Mg3Al2Si3O12 (Ia-3d, pyrope garnet) was studied experimentally, and its Grüneisen parameter equals 1.5.
As measured, Fe is found to have a Grüneisen parameter of 1.66.
As measured, CaF2 (Fm-3m, CaF2 structure, thermodynamic) is found to have a Grüneisen parameter of 1.68.
As measured, KCl (high-temperature limit) is found to have a Grüneisen parameter of 1.45.
As measured, Fe (298 K) is found to have a Grüneisen parameter of 1.68.
Al2O3 (corundum, 298 K) was studied experimentally, and its Grüneisen parameter equals 1.32.
As measured, Rh is found to have a Grüneisen parameter of 2.23.
As measured, Tl (heat capacity taken from Debye model, 298 K) is found to have a Grüneisen parameter of 2.36.
As measured, MgO (Fm-3m, periclase, 298 K) is found to have a Grüneisen parameter of 1.53.
SrO (Fm-3m, rock-salt, thermodynamic, from thermal expansion, compressibility and specific heat) was studied experimentally, and its Grüneisen parameter equals 1.68.
As measured, Kr (Fm-3m, fcc, 8 K) is found to have a Grüneisen parameter of 2.8.
As measured, Al (fcc, from expansion, compressibility and heat capacity, 298 K) is found to have a Grüneisen parameter of 2.17.
As measured, Fe (bcc) is found to have a Grüneisen parameter of 1.88.
As measured, Si (Fd-3m, diamond) is found to have a Grüneisen parameter of 0.44.
As measured, CdCr2S4 (Fd-3m, spinel, 373 to 673 K) is found to have a Grüneisen parameter of 1.69.
As measured, MgO (Fm-3m, rock salt, 300 K) is found to have a Grüneisen parameter of 1.541.
CdF2 (Fm-3m, fluorite) was studied experimentally, and its Grüneisen parameter equals 2.2.
As measured, CaF2 (from thermal expansion, bulk modulus and specific heat) is found to have a Grüneisen parameter of 1.74.
As measured, NbO2 (tetragonal, thermodynamic, from measured expansion, bulk modulus and heat capacity, 296 K) is found to have a Grüneisen parameter of 1.226.
As measured, Pd (Fm-3m, fcc, low-temperature limit, electronic) is found to have a Grüneisen parameter of 2.2.
AgCl (Fm-3m, rock salt, 293 K) was studied experimentally, and its Grüneisen parameter equals 2.081.
Sc was studied experimentally, and its Grüneisen parameter equals 1.17.
TlCl was studied experimentally, and its Grüneisen parameter equals 2.46.
As measured, KF is found to have a Grüneisen parameter of 1.48.
As measured, Na is found to have a Grüneisen parameter of 1.15.
As measured, Au (293 K) is found to have a Grüneisen parameter of 2.72.
Cu (derived from tabulated expansion, bulk modulus, density and specific heat) was studied experimentally, and its Grüneisen parameter equals 2.016.
As measured, Zn is found to have a Grüneisen parameter of 2.1.
Ga was studied experimentally, and its Grüneisen parameter equals 2.
CsBr (at normal volume (V/V0 = 1)) was studied experimentally, and its Grüneisen parameter equals 1.93.
Ti was studied experimentally, and its Grüneisen parameter equals 1.2.
Cr (derived from tabulated expansion, bulk modulus, density and specific heat) was studied experimentally, and its Grüneisen parameter equals 1.12.